As measured, Sn (β (tetragonal)) is found to have a shear modulus of 17 GPa. As measured, CdTiO3 (perovskite, isotropic aggregate) is found to have a shear modulus of 98 GPa. Re (P63/mmc, hcp) was studied experimentally, and its shear modulus equals 178 GPa. As measured, ZrN (Fm-3m, NaCl type) is found to have a shear modulus of 159 GPa. CaCO3 (calcite, isotropic mean value for mineral) was studied experimentally, and its shear modulus equals 31 GPa. Al2O3 (ceramic, pore-free) was studied experimentally, and its shear modulus equals 163 GPa. Ba2YbAlO5 (ceramic) was studied experimentally, and its shear modulus equals 44 GPa. As measured, K0.25Rb0.75Cl (Fm-3m, rock salt, Hill average from single-crystal stiffnesses, 300 K) is found to have a shear modulus of 7.9 GPa. NaBr (Fm-3m, rock salt, Hill average of single-crystal constants, 300 K) was studied experimentally, and its shear modulus equals 11 GPa. As measured, Ni (99.7% purity, 273 K) is found to have a shear modulus of 76 GPa. Ar (solid, Hill average of single-crystal elastic constants, 76.8 K) was studied experimentally, and its shear modulus equals 1 GPa. SrF2 was studied experimentally, and its shear modulus equals 35 GPa. MgO (Fm-3m, rock salt, Hill average of single-crystal elastic constants, 300 K) was studied experimentally, and its shear modulus equals 131 GPa. As measured, Fe (polycrystal, α) is found to have a shear modulus of 81 GPa. As measured, Rb (Im-3m, bcc (A2)) is found to have a shear modulus of 0.91 GPa. As measured, NaCl (halite) is found to have a shear modulus of 15 GPa. PbCl2 (orthorhombic, Hill average of single-crystal constants, 298 K) was studied experimentally, and its shear modulus equals 10 GPa. Mg1.89Si0.97H0.33O4 (Fd-3m, hydrous ringwoodite (γ), isotropic aggregate average) was studied experimentally, and its shear modulus equals 107 GPa. Ni (low reliability, 298 K) was studied experimentally, and its shear modulus equals 77 GPa. As measured, SiO2 (α-quartz) is found to have a shear modulus of 44 GPa. As measured, Fe0.685Ni0.315 (paramagnetic-state modulus) is found to have a shear modulus of 78 GPa. As measured, Fe2SiO4 (Pnma, olivine, Hill average of single-crystal constants, 298 K) is found to have a shear modulus of 51 GPa. As measured, InAs (F-43m, zincblende, on (111) plane, derived from elastic constants, along in (111) plane) is found to have a shear modulus of 26 GPa. As measured, Zr2Al3C4 (ceramic) is found to have a shear modulus of 152 GPa.